Values from experiment

According to lab measurements, Bi2Te3 (film, 1.2e+20 carriers per cm³, n-type, in film plane, (015)-oriented film, 298 K) has a Seebeck coefficient of -122 μV/K.